In the laboratory, As2Se2.5Te0.5 (amorphous, photon energy where absorption coefficient is about 8 cm-1, optical transmission, 298 K) shows an optical gap of 1.1 eV.
According to lab measurements, GaP (near-intrinsic, 300 K) has an optical gap of 2.2 eV.
According to lab measurements, NiO (film, SILAR film, as deposited, 10 nm crystallites) has an optical gap of 3.3 eV.
According to lab measurements, SiC (F-43m, 3C, excitonic gap, wavelength modulated absorption, 1.4 K) has an optical gap of 2.4 eV.
In the laboratory, Bi2Te2.1Se0.9 (tetradymite, optical absorption edge) shows an optical gap of 0.3 eV.
According to lab measurements, SiN0.9 (amorphous, film, LPCVD at 830 C, as-deposited, Si-rich, ellipsometry) has an optical gap of 3.5 eV.
In the laboratory, SnO2 (film, electron-beam evaporated, substrate at 150 C) shows an optical gap of 3.5 eV.
According to lab measurements, BiI3 (film, Tauc exponent 1/2, UV-vis Tauc plot) has an optical gap of 1.8 eV.
In the laboratory, SiN1.3 (amorphous, film, LPCVD at 830 C, as-deposited, ellipsometry) shows an optical gap of 4.7 eV.
According to lab measurements, InN (film, 1.7e+21 carriers per cm³, apparent gap, raised by high residual carrier concentration, optical transmittance, 298 K) has an optical gap of 1.7 eV.
According to lab measurements, Mg0.27Zn0.73O has an optical gap of 3.9 eV.
In the laboratory, ZrO2 (film, nanocrystalline, linear extrapolation of edge, photoconductivity and spectroscopic ellipsometry, 298 K) shows an optical gap of 5.6 eV.
In the laboratory, CaTiO3 (Pnma, orthorhombic perovskite, optical transmission) shows an optical gap of 3.4 eV.
In the laboratory, ZnGeN2 (film, annealed near 800 C, reduced cation disorder, Zn-poor, PLE Tauc-like plot, 298 K) shows an optical gap of 3.3 eV.
According to lab measurements, ZnO (film, Al-doped, sputtered in Ar with 4.78% O2, Tauc plot) has an optical gap of 3.1 eV.
According to lab measurements, Bi5Ti3FeO15 (film, Aurivillius, direct allowed transition, approximate, polycrystalline film, optical, 298 K) has an optical gap of 3.3 eV.